Gap
- Ti₂AlC: 0 eV
- Tl₂SnTe₅: 0.25 eV